Values from experiment

## (NH4)2PdCl6 (for Pd-Cl)
Measured results
bond length: 2.3 Å

## MnF2 (P42/mnm, rutile, two shorter bonds of the MnF6 octahedron, for Mn-F)
Measured results
bond length: 2.102 Å